According to lab measurements, Pu (δ, high-temperature phase) has a resistivity of 103 μΩ cm. According to lab measurements, Ag (77 K) has a resistivity of 0.3 μΩ cm.